Values from experiment

| formula | density [g/cm³], experimental |
|---|---|
| NaI(H2O)2 (P-1, triclinic) | 2.4 |
| Al2SiO5 (andalusite, from specific gravity) | 3.2 |
| BaO2 | 5.4 |
| TaCr2 | 11 |
| K3B6O10Cl (R3m, calculated from X-ray cell) | 2.4 |
| Pt (cast-hammered, 298 K) | 22 |
| PbSeO3 (molybdomenite, calculated from X-ray cell) | 7.1 |
| K3AsO4 (298 K) | 2.8 |
| Zn2(PO4)(OH) (tarbuttite) | 4.1 |
| VN | 6 |
| MoS2 (molybdenite) | 4.9 |
| SrTiO3 (powder, powder annealed at 1200 C) | 5.1 |
| Re (initial density of shock samples) | 21 |
| AgCNO (fulminate) | 4.1 |
| Ti2AlN (211 MAX phase) | 4.2 |
| Pb2(UO2)(AsO4)2 (P-1, hallimondite, synthetic) | 6.4 |